SiO2 (amorphous, film, low As concentration, in argon, for As, 1373 K) was studied experimentally, and its diffusion coefficient equals 2.6e-16 cm²/s. As measured, La0.6Sr0.4Co0.4Ni0.6O3 (tracer, oxygen-deficient (3-delta), pO2 70 kPa, for O, 1073 K) is found to have a diffusion coefficient of 7e-08 cm²/s. As measured, Si (for In, 1273 K) is found to have a diffusion coefficient of 8e-15 cm²/s. As measured, Zr (α, for Ti, 1116 K) is found to have a diffusion coefficient of 9.4e-13 cm²/s. CdTe (for P, 1123 K) was studied experimentally, and its diffusion coefficient equals 2e-12 cm²/s. As measured, Mn0.197Ni0.803 (chemical interdiffusion, for Mn, 1173 K) is found to have a diffusion coefficient of 2.79e-11 cm²/s. As measured, Fe (γ, for B, 1373 K) is found to have a diffusion coefficient of 6.1e-07 cm²/s. Si (nitrogen ambient anneal, dislocated silicon, for C, 1073 K) was studied experimentally, and its diffusion coefficient equals 6e-16 cm²/s. La0.5Sr0.5MnO3 (perovskite, tracer, oxygen-nonstoichiometric O3-x, for O, 973 K) was studied experimentally, and its diffusion coefficient equals 2e-15 cm²/s. As measured, Cu0.72Zn0.28 (α, intrinsic diffusivity in concentration gradient, for Zn, 1163 K) is found to have a diffusion coefficient of 6.3e-08 cm²/s. As measured, La1.9Sr0.1NiO4 (K2NiF4 type, tracer self-diffusion, oxygen-hyperstoichiometric (O4+delta), for O, 1073 K) is found to have a diffusion coefficient of 1.3e-08 cm²/s. As measured, Ti0.96Mo0.04 (β, partial diffusion coefficient, for Mo, 1523 K) is found to have a diffusion coefficient of 3.95e-09 cm²/s.